Reported measurements

composition	band gap (measured) [eV]
CdTe (cubic, direct)	1.5
AlAs (low temperature)	2.23